Na4Ca8Al20Si20O80(H2O)24 (thomsonite) | measured | unit cell a = 13.03 Å, b = 13.13 Å, c = 13.23 Å
Cs0.1WO2.9F0.1 (hexagonal) | measured | unit cell a = 7.4 Å, c = 7.6 Å
NpP | measured | unit cell a = 5.61 Å
(NH4)2CuCl4 | measured | unit cell a = 15.46 Å, b = 7.2 Å, c = 7.2 Å
ZrF4 (monoclinic) | measured | unit cell b = 9.87 Å, c = 7.64 Å
Pd9Te4 (telluropalladinite) | measured | unit cell a = 7.45 Å, b = 13.94 Å, c = 8.82 Å
Ga2Se3 | measured | unit cell a = 5.43 Å
Pr41(Mn4B4)35 (P42212, 298 K) | measured | unit cell a = 7.18 Å
CaS (cF8) | measured | unit cell a = 5.68 Å
Fe0.6Mn0.315Al0.075C0.01 (Fm-3m, polycrystal, fcc austenite, 298 K) | measured | unit cell a = 3.64 Å
AlPO4 (orthorhombic (pseudotetragonal)) | measured | unit cell b = 7.08 Å
KInSi1.32Sn0.68Se6 (monoclinic) | measured | unit cell a = 10.2 Å, b = 9.7 Å, c = 12.5 Å